Values from experiment

[measured] Na2S2O3(H2O)5 (hydrate loses water, 5 to 0): melting point = 49 °C
[measured] Ar (Fm-3m, fcc): melting point = -189.4 °C
[measured] RbAl(SO4)2(H2O)12 (Pa-3, cubic H4_13 type): melting point = 99 °C
[measured] MgAl7O11.5 (spinel, approximate): melting point = 2040 °C
[measured] CrB: melting point = 2070 °C
[measured] P2O5 (polymeric (P2O5)n): melting point = 562 °C
[measured] KCoF3: melting point = 1032 °C
[measured] W2B5 (hexagonal): melting point = 2365 °C
[measured] UB4: melting point = 2495 °C
[measured] Al2O3 (sapphire): melting point = 2045 °C
[measured] Se2S6: melting point = 121.5 °C
[measured] Cs2MnF4 (congruent): melting point = 725 °C
[measured] Y2GeO5: melting point = 1975 °C
[measured] NdGaSe3 (congruent): melting point = 1185 °C
[measured] LiHg: melting point = 600 °C
[measured] AgBr: melting point = 420 °C